Laboratory data

According to lab measurements, Na (283 K) has a heat capacity of 29 J/(mol K). In the laboratory, Fe3C (298 K) shows a heat capacity of 111 J/(mol K). In the laboratory, Fe3O4 (298 K) shows a heat capacity of 152 J/(mol K). In the laboratory, Ag2CO3 shows a heat capacity of 110 J/(mol K). According to lab measurements, CaCO3 (polymorph not named, listed separately from calcite, 298 K) has a heat capacity of 81 J/(mol K). In the laboratory, Tb (298 K) shows a heat capacity of 29 J/(mol K). According to lab measurements, Na4P2O7 (298 K) has a heat capacity of 255 J/(mol K). In the laboratory, Pd shows a heat capacity of 26 J/(mol K).